{"formula": "C (Fd-3m, diamond, type I, 300 K)", "source": "measured", "elastic constant C44 [GPa]": 576}
{"formula": "NaBr (Fm-3m, rocksalt, low-temperature limit)", "source": "measured", "elastic constant C44 [GPa]": 10.6}
{"formula": "Pb (298 K)", "source": "measured", "elastic constant C44 [GPa]": 14}
{"formula": "TiN (cubic)", "source": "measured", "elastic constant C44 [GPa]": 170}
{"formula": "GaAs (zinc blende)", "source": "measured", "elastic constant C44 [GPa]": 59.4}
{"formula": "SrTiO3 (cubic, adiabatic, 298 K)", "source": "measured", "elastic constant C44 [GPa]": 121.5}
{"formula": "Fe2SiO4 (fayalite (olivine), adiabatic, recommended from several dynamic techniques, 298 K)", "source": "measured", "elastic constant C44 [GPa]": 32.3}
{"formula": "NaI (293 K)", "source": "measured", "elastic constant C44 [GPa]": 7.37}